Measurements on Fe1.6SiO4 (laihunite) yield a density of 3.92 g/cm³.